Experimental results

compound, source, linear thermal expansion coefficient [10⁻⁶/K]
Bi, measured, 13